Experimental results

Researchers measured GaN (donor, from 1s-2p transition at zero field, for Si) and found that its defect level below the conduction band is 30.4 meV.
Researchers measured SiC (4H, donor, cubic site, n-type 1.5e17 cm-3, for N) and found that its defect level below the conduction band is 100 meV.
When ZnSe (zincblende, donor, Zn site, 1s ground state, for Al) is measured, the defect level below the conduction band is 26.3 meV.
Researchers measured AlN (film, donor, Si-doped, donor concentration 8.8e18 cm-3, for Si) and found that its defect level below the conduction band is 238 meV.
When Ge (donor, for O) is measured, the defect level below the conduction band is 200 meV.
Researchers measured GaN (P63mc, film, wurtzite, donor, from free hole-neutral donor line, for Si, 9 K) and found that its defect level below the conduction band is 34 meV.
When Ge (double donor, singly ionised Se+ ground state A1, for Se) is measured, the defect level below the conduction band is 512.4 meV.
Researchers measured Ge (substitutional donor, for Sb) and found that its defect level below the conduction band is 10.19 meV.